Reported measurements

MoN (P-6m2, Bh (WC type)) by measurement -> unit cell a = 2.86 Å, c = 2.8 Å
NaNO2 (orthorhombic (F5_5)) by measurement -> unit cell a = 3.55 Å, b = 5.56 Å, c = 5.38 Å